According to lab measurements, Bi2O3 (P21/c, α) has a band gap of 2.85 eV.
According to lab measurements, GaAs (zincblende, direct, T up to about 10 K, 10 K) has a band gap of 1.52 eV.
In the laboratory, In2O3 (film, bixbyite, indirect, from optical absorption, 300 K) shows a band gap of 2.7 eV.
In the laboratory, NaI (Tl-activated, approximate) shows a band gap of 5.9 eV.
According to lab measurements, CoP3 (Im-3, skutterudite, 298 K) has a band gap of 0.43 eV.
In the laboratory, Sb2O3 (senarmontite) shows a band gap of 4.2 eV.
In the laboratory, InSb (direct, optical absorption edge, 80 K) shows a band gap of 0.23 eV.
In the laboratory, Al2O3 (α) shows a band gap of 9.5 eV.
According to lab measurements, LiNbO3 (trigonal, 298 K) has a band gap of 3.8 eV.
According to lab measurements, Bi2O3 (cubic, approximate, 300 K) has a band gap of 2.9 eV.
In the laboratory, AlAs (zincblende, indirect, Gamma-X) shows a band gap of 2.23 eV.
In the laboratory, BaSi2 (orthorhombic BaSi2 type, indirect, 300 K) shows a band gap of 1.3 eV.
According to lab measurements, AgBr has a band gap of 2.68 eV.
According to lab measurements, GaP (indirect, 300 K) has a band gap of 2.26 eV.
According to lab measurements, CdTe (direct, 0 K) has a band gap of 1.61 eV.
In the laboratory, GaSb (F-43m, zincblende, 300 K) shows a band gap of 0.73 eV.
In the laboratory, AlAs (indirect, 300 K) shows a band gap of 2.17 eV.
In the laboratory, CsGaSnS4 (β, cubic) shows a band gap of 2.75 eV.
According to lab measurements, SiC (R3m, 33R, exciton energy gap, exciton binding energy not added, 4.2 K) has a band gap of 3.0 eV.
According to lab measurements, AlP (300 K) has a band gap of 2.41 eV.
According to lab measurements, AlSb (cubic, 298 K) has a band gap of 1.62 eV.
According to lab measurements, Se (gray) has a band gap of 1.7 eV.
According to lab measurements, IrGe1.5Se1.5 (skutterudite) has a band gap of 1.38 eV.
According to lab measurements, CdS (hexagonal, direct, 300 K) has a band gap of 2.42 eV.